[measured] NH4Fe(SO4)2(H2O)12 (at 431 nm, alum, 280 to 293 K): refractive index = 1.4998
[measured] Na4Mg2(SO4)4(H2O)5 (at 589 nm, loeweite, along c): refractive index = 1.471
[measured] C (diamond, mid-infrared): refractive index = 2.4
[measured] AlSO4(OH)(H2O)5 (at 589 nm, jurbanite, middle principal value): refractive index = 1.473
[measured] AgCl (at 1600 nm, 297.05 K): refractive index = 2.0093
[measured] NaAlSi3O8 (at 589 nm, albite, greatest principal value): refractive index = 1.5392
[measured] NaH2AsO4(H2O)1 (at 589 nm, orthorhombic): refractive index = 1.5535
[measured] Pb2SO4(OH)2 (at 589 nm, only one index listed): refractive index = 1.93
[measured] KAlSi2O6 (at 589 nm, low leucite, least principal value): refractive index = 1.508
[measured] Rb2Pt(CN)4(H2O)3 (at 589 nm, greatest principal value): refractive index = 1.696
[measured] Ni (film, at 1611 nm): refractive index = 3.14
[measured] CsPr(SO4)2(H2O)4 (P21/c, at 435 nm, greatest principal value): refractive index = 1.56